Measured properties

## RbBr (3d, for Br)
Lab-measured results
core-level binding energy: 69 eV

## Zr (3d5/2, for Zr)
Lab-measured results
core-level binding energy: 179.1 eV

## Mg2NiH4 (2p, relative to Fermi level, severe oxygen contamination, for Mg)
Lab-measured results
core-level binding energy: 51 eV

## YBa2Cu3O7 (orthorhombic, 3d5/2, for Ba, 300 K)
Lab-measured results
core-level binding energy: 777.8 eV

## Ho (3s, for Ho)
Lab-measured results
core-level binding energy: 2128 eV

## NiO (2p1/2, Ni2+ component, slightly Ni-deficient NiO, for Ni)
Lab-measured results
core-level binding energy: 871.4 eV

## KI (5s, for I)
Lab-measured results
core-level binding energy: 15 eV

## Ti (2p3/2, for Ti)
Lab-measured results
core-level binding energy: 453.9 eV

## SnCl2(H2O)2 (Sn 4d, referenced to Au 4f5/2 at 87.0 eV, for Sn)
Lab-measured results
core-level binding energy: 26.5 eV

## (Al0.20Ga0.80)2O3 (film, Ga 2p3/2, for Ga)
Lab-measured results
core-level binding energy: 1118.5 eV

## Li2Si2O5 (polycrystal, orthorhombic, O 1s, bridging oxygen, higher component, recovered after crystallization at 4 GPa, for O)
Lab-measured results
core-level binding energy: 533.13 eV

## Cs (3d5/2, for Cs)
Lab-measured results
core-level binding energy: 726.4 eV

## CoF2 (2p3/2, for Co)
Lab-measured results
core-level binding energy: 782.6 eV

## LiF (F 1s, for F)
Lab-measured results
core-level binding energy: 686 eV

## CuO (powder, Cu 2p3/2, CuO component in Cu2O/CuO mixture, for Cu)
Lab-measured results
core-level binding energy: 934.2 eV

## Ce (M5, for Ce)
Lab-measured results
core-level binding energy: 884 eV

## Gd (4p1/2, for Gd)
Lab-measured results
core-level binding energy: 289 eV

## Ni (3p1/2, for Ni)
Lab-measured results
core-level binding energy: 68 eV

## Eu2O3 (3d5/2, for Eu)
Lab-measured results
core-level binding energy: 1131 eV

## CdI2 (3d5/2, for Cd)
Lab-measured results
core-level binding energy: 405.4 eV

## C (film, graphene, C 1s, multilayer on Cu, after air exposure, for C)
Lab-measured results
core-level binding energy: 284.4 eV

## Pb0.98Ga0.02Te (2p3/2, Ga3+ component, for Ga)
Lab-measured results
core-level binding energy: 1117.6 eV

## Pb (5p3/2, for Pb)
Lab-measured results
core-level binding energy: 85 eV

## Y (4s1/2, for Y)
Lab-measured results
core-level binding energy: 46 eV

## B10H14 (1s, relative to Fermi level, for B)
Lab-measured results
core-level binding energy: 188 eV

## Pb(OH)2 (4f7/2, for Pb)
Lab-measured results
core-level binding energy: 138 eV

## Fe2(WO4)3 (2p3/2, for Fe)
Lab-measured results
core-level binding energy: 711.1 eV

## Zr(OH)4 (1s, for O)
Lab-measured results
core-level binding energy: 531.2 eV

## Na (2p3/2, for Na)
Lab-measured results
core-level binding energy: 30.3 eV

## Ag (3d5/2, sputter cleaned, for Ag)
Lab-measured results
core-level binding energy: 368.2 eV

## ZrO2 (Zr 3d3/2, for Zr)
Lab-measured results
core-level binding energy: 184.1 eV

## Ta (film, 4f5/2, for Ta)
Lab-measured results
core-level binding energy: 24 eV